Measurements on PtSb2 (Pa-3, pyrite, least cyclotron mass, p-type, 1.3 to 4.2 K) yield a hole mass of 0.17 m_e. By experiment, one obtains for PbTe (low temperature, longitudinal) a hole mass of 0.38 m_e. By experiment, one obtains for Si (Fd-3m, diamond, light holes, 300 K) a hole mass of 0.15 m_e. Measurements on GaAs yield a hole mass of 0.09 m_e.